composition & method & elastic constant C12 [GPa] \\
\hline
RbBr (220 K) & experiment & 4.71 \\
Si (lightly doped, 300 K) & experiment & 63.9 \\
Si (Fd-3m, diamond, 1164 K) & experiment & 59 \\
Kr (solid, 115 K) & experiment & 1.6 \\
Mg2GeO4 (Fd-3m, spinel, 298 K) & experiment & 118 \\
Na (Im-3m, bcc, adiabatic, 300 K) & experiment & 6.2 \\
InSb (F-43m, zinc blende) & experiment & 37.88 \\
LiNbO3 (constant field) & experiment & 53 \\
Fe & experiment & 134.7 \\
ZnSe (F-43m, sphalerite) & experiment & 53.4 \\
Co (hexagonal, adiabatic, 298 K) & experiment & 165 \\
Y3Al5O12 (Ia-3d, garnet, 298 K) & experiment & 110.7 \\